composition, source, unit cell
"CrSb (P63/mmc, NiAs type)", experimental, "a = 4.118 Å, c = 5.471 Å"
"La0.67Ba0.33Mn0.6Ni0.4O3 (ceramic, orthorhombic perovskite)", experimental, "a = 5.46 Å, b = 7.74 Å, c = 5.49 Å"
Zn0.5Ge0.5Mn2O4 (spinel), experimental, a = 8.37 Å
"RbClO4 (H0_5 type, 583 K)", experimental, a = 7.7 Å
"Mn1.01CoGe0.99 (P63/mmc, powder, Ni2In type, 298 K)", experimental, "a = 4.089 Å, c = 5.312 Å"
"PtS2 (P-3m1, CdI2 type, 835 K)", experimental, "a = 3.547 Å, c = 5.1 Å"
"Th (Im-3m, bcc, high-temperature phase, stable 1360-1750 C)", experimental, a = 4.11 Å
Ca5Pb3 (Pb3Ca5 type (hP48)), experimental, "a = 16.23 Å, c = 7.04 Å"
"Fe2(MoO4)3 (monoclinic, 298 K)", experimental, "a = 15.687 Å, b = 9.233 Å, c = 18.212 Å"
Eu2Os3B5, experimental, "a = 13.26 Å, b = 4.071 Å, c = 8.001 Å"
"Mn5Ge3 (P63/mcm, hexagonal)", experimental, "a = 7.184 Å, c = 5.05 Å"
WO2 (monoclinic), experimental, "a = 5.565 Å, b = 4.892 Å, c = 5.55 Å"